Measured properties

[measured] Al2SiO5 (sillimanite (fibrolite)): density = 3.2 g/cm³
[measured] Ca2Al(AlSi3O10)(OH)2 (prehnite, specific gravity of mineral): density = 2.9 g/cm³
[measured] Na2CaZrSi2O7F2 (P21/c, burpalite): density = 3.3 g/cm³
[measured] NaAlSi2O6 (C2/c, jadeite, 298 K): density = 3.3 g/cm³